formula	melting point (measured) [°C]
Zn (hcp)	419.4